Measured properties

Mo (Im-3m, bcc, first term of two-exponential fit, for Mo, 1363 to 2723 K) by measurement -> diffusion prefactor D0 0.126 cm²/s
Si (self-diffusion, for Si) by measurement -> diffusion prefactor D0 1800 cm²/s
Al2O3 (R-3c, α, for Cr, 1473 to 1973 K) by measurement -> diffusion prefactor D0 6.9e-07 cm²/s
Mg (hcp, self-diffusion, for Mg, in the basal plane) by measurement -> diffusion prefactor D0 1.5 cm²/s
TiC0.925 (for W, 2403 to 2573 K) by measurement -> diffusion prefactor D0 7.7 cm²/s
Al2O3 (preannealed in air, for O) by measurement -> diffusion prefactor D0 270 cm²/s
Fe (Fm-3m, γ (fcc), for Fe) by measurement -> diffusion prefactor D0 0.5 cm²/s
Al (protium, absence of trapping, for H) by measurement -> diffusion prefactor D0 0.0002 cm²/s
ZnSe (F-43m, zinc blende, undoped, above 760 C, for Zn) by measurement -> diffusion prefactor D0 9.8 cm²/s
W (Im-3m, bcc, for N) by measurement -> diffusion prefactor D0 0.024 cm²/s
MgO (for O, 1293 to 1723 K) by measurement -> diffusion prefactor D0 2.4e-07 cm²/s
Pr (hcp, for Co) by measurement -> diffusion prefactor D0 0.047 cm²/s
MgO (for O, 1023 to 1273 K) by measurement -> diffusion prefactor D0 4.8e-14 cm²/s
Fe (α, for Cu) by measurement -> diffusion prefactor D0 0.47 cm²/s
Si (for O, 623 to 1523 K) by measurement -> diffusion prefactor D0 0.13 cm²/s
Ge (for Ge) by measurement -> diffusion prefactor D0 10.8 cm²/s
Si (tritium isotope, slow hydrogen species, intrinsic float-zone Si, for H, 673 to 773 K) by measurement -> diffusion prefactor D0 2.3e-05 cm²/s
InSb (low concentration limit, for Hg) by measurement -> diffusion prefactor D0 4e-06 cm²/s
Ta (for C, 463 to 623 K) by measurement -> diffusion prefactor D0 0.0061 cm²/s
Fe (α, for C) by measurement -> diffusion prefactor D0 0.023 cm²/s
InAs (concentration dependence not accounted for, for Zn) by measurement -> diffusion prefactor D0 0.00311 cm²/s
GaAs (for Cu, 700 to 1250 K) by measurement -> diffusion prefactor D0 0.03 cm²/s
CdTe (p-type, Bridgman grown, for Se) by measurement -> diffusion prefactor D0 0.00017 cm²/s
Se (for Sn, 490 K) by measurement -> diffusion prefactor D0 4.8e-08 cm²/s